Values from experiment

formula	isomer shift (measured) [mm/s]
GdIr2 (against V(Os) source, for Ir)	0.87
Fe9S11 (smythite, relative to metallic Fe, 25.9 T sextet, for Fe, 298 K)	0.58
SrTiO3 (dilute Fe impurity of valence below 3+, Fe-Mo co-doped crystal, vs sodium nitroprusside, for Fe)	0.04
Y3Fe5O12 (Ia-3d, powder, garnet, 16(a) site, relative to alpha-Fe at room temperature, for Fe, 298 K)	0.38
AlFeF5(H2O)2 (relative to metallic Fe, for Fe, 80 K)	1.47
Fe2O3 (powder, hematite, against alpha-Fe at room temperature, for Fe, 298 K)	0.38
LaSr3Fe3O10 (I4/mmm, Ruddlesden-Popper n=3, relative to α-Fe, Fe4+ singlet, for Fe)	0.13
I2 (129I, relative to ZnTe, for I, 100 K)	0.82